Measurements on In0.40Pb0.60 (298 K) yield a resistivity of 32.66 μΩ cm. By experiment, one obtains for Ta (Im-3m, bcc, 1000 K) a resistivity of 45 μΩ cm. By experiment, one obtains for HfB2 (hexagonal) a resistivity of 15.8 μΩ cm. By experiment, one obtains for Mn (γ, 293 K) a resistivity of 45 μΩ cm. By experiment, one obtains for Cd (at 0.88 of melting temperature) a resistivity of 13.2 μΩ cm. By experiment, one obtains for Al (conductivity, 99.997% purity, highest value found, 293 K) a resistivity of 2.63 μΩ cm. By experiment, one obtains for In (I4/mmm, tetragonal, A6, 293 K) a resistivity of 8.37 μΩ cm. By experiment, one obtains for Ni50Co50 (298 K) a resistivity of 24 μΩ cm. Measurements on Al (fcc, 273 K) yield a resistivity of 2.5 μΩ cm. By experiment, one obtains for VB2 (P6/mmm, AlB2 type, 293 K) a resistivity of 16 μΩ cm. Measurements on W (bcc) yield a resistivity of 5.48 μΩ cm. Measurements on Ti (polycrystal, 99.9% purity, 293 K) yield a resistivity of 42 μΩ cm. Measurements on U (α, along [001], 273 K) yield a resistivity of 26.2 μΩ cm. Measurements on Ag (298 K) yield a resistivity of 1.45 μΩ cm. By experiment, one obtains for Cu (standard conductor-grade value, 293 K) a resistivity of 1.786 μΩ cm. By experiment, one obtains for Nd (295 K) a resistivity of 58.8 μΩ cm. Measurements on Tb (295 K) yield a resistivity of 111.1 μΩ cm. Measurements on TiC (Fm-3m, B1 (NaCl)) yield a resistivity of 61 μΩ cm. By experiment, one obtains for Cu (thermocouple wire, rounded value) a resistivity of 2 μΩ cm. Measurements on Al (average for commercial conductor) yield a resistivity of 2.85 μΩ cm. Measurements on Ni0.76Al0.24 (Pm-3m, L1_2, smoothed values, 500 K) yield a resistivity of 64.17 μΩ cm. Measurements on Al (listed as pure, 61% IACS) yield a resistivity of 2.83 μΩ cm. By experiment, one obtains for Ga (293 K) a resistivity of 13.65 μΩ cm. By experiment, one obtains for Mo2B (tetragonal) a resistivity of 40 μΩ cm.